Reported measurements

## GaN (bulk HVPE, Fe-doped, dislocation density 5e5 cm-2)
Measured results
thermal conductivity: 230 W/(m K)